## Pb(Mg0.3333Nb0.6667)0.67Ti0.33O3 (rhombohedral perovskite, 3m, single-domain, principal axes of 3m, 298 K)
Measured results
piezoelectric coefficient d31: -90 pC/N